Laboratory data

PbI2 (CdI2 type) was studied experimentally, and its formation enthalpy equals -175 kJ/mol.

Ni(IO3)2 (298 K) was studied experimentally, and its formation enthalpy equals -521 kJ/mol.

HIO3 was studied experimentally, and its formation enthalpy equals -230 kJ/mol.

HfB2 (P6/mmm, AlB2 type, 298 K) was studied experimentally, and its formation enthalpy equals -335.98 kJ/mol.

As measured, CdSe (α, third-law evaluation of vapour pressures, 298.15 K) is found to have a formation enthalpy of -142 kJ/mol.

Ag2S (acanthite, 298 K) was studied experimentally, and its formation enthalpy equals -32.33 kJ/mol.

Na2CO3(H2O)10 (natron) was studied experimentally, and its formation enthalpy equals -4081.3 kJ/mol.

K2CrO4 (298 K) was studied experimentally, and its formation enthalpy equals -1383 kJ/mol.